[measured] HgBa2CaCu2O6 (tetragonal, unspecified oxygen excess): unit cell = c = 12.66 Å
[measured] Nb3Bi (Pm-3n, A15): unit cell = a = 5.32 Å
[measured] Na6Cs2Ge(OH)6Al6Ge6O24 (P63, cancrinite type): unit cell = a = 12.97 Å, c = 5.13 Å
[measured] Ba2BiInS5: unit cell = a = 4.25 Å, b = 18.25 Å, c = 12.69 Å